[measured] FePTa4 (P4/mcc, Nb4CoSi type, for P-P): bond length = 2.5 Å
[measured] Fe2CuO4 (Fd-3m, spinel, for Fe-O): bond length = 2.1 Å